formula, source, density [g/cm³]
Ge3N4 (298 K), measured, 5.24
Mg2Ge (Fm-3m), measured, 3.086
"Gd3Ga5O12 (ceramic, Cr,Ce-doped scintillator)", measured, 7.1
"Ag (specific gravity 60/60 F, 289 K)", measured, 10.5
Pb5Fe2(VO4)2O4 (heyite), measured, 6.28
"Nd (P63/mmc, α, dhcp)", measured, 7.008
"FeSb2 (Pnnm, marcasite, from X-ray cell)", measured, 8.27
"ZrO2 (P21/c, baddeleyite)", measured, 5.81
CaMoO4 (I41/a), measured, 4.35
"Al (wire or rolled, 298 K)", measured, 2.7
"FeO(OH) (γ, lepidocrocite)", measured, 3.85
"BiF5 (body-centred tetragonal, 298 K)", measured, 5.4
"Cu8(Si4O11)2(OH)4(H2O) (Pbcn, plancheite, calculated from unit cell)", measured, 3.85
Ca2P2O7(H2O)2 (P-1), measured, 2.55
"Ga0.47In0.53As (F-43m, zincblende)", measured, 5.54
Cr5S6, measured, 4.261